[experimental] Al (mean of various sources): Poisson's ratio = 0.33
[experimental] SiC (ceramic, fully dense): Poisson's ratio = 0.16
[experimental] BeO (polycrystal, polycrystal average from single-crystal data, 293 K): Poisson's ratio = 0.204
[experimental] SiO2 (amorphous, fused quartz): Poisson's ratio = 0.169
[experimental] Ti4AlN3: Poisson's ratio = 0.22
[experimental] KMg3AlSi3O10(OH)2 (phlogopite, natural mineral, Slyudyanka): Poisson's ratio = 0.3
[experimental] Hg2Br2 (tetragonal, Hill average of single-crystal constants, 298 K): Poisson's ratio = 0.365
[experimental] Pt0.697Ir0.303 (1473 K): Poisson's ratio = 0.372
[experimental] TiFe0.125Co0.875Sb0.875Sn0.125 (polycrystal, half-Heusler, hot-pressed): Poisson's ratio = 0.25
[experimental] Ta2AlC (211 MAX phase): Poisson's ratio = 0.2
[experimental] Au (fcc, as drawn): Poisson's ratio = 0.42
[experimental] Ca10(PO4)6(OH)2 (hydroxyapatite, approximate, mineral or synthetic): Poisson's ratio = 0.27
[experimental] SiC (ceramic, α, hexagonal): Poisson's ratio = 0.19
[experimental] Fe: Poisson's ratio = 0.287
[experimental] Ni (polycrystal, commercial purity, Nickel 200, 298 K): Poisson's ratio = 0.31
[experimental] Si (film, polycrystalline film): Poisson's ratio = 0.25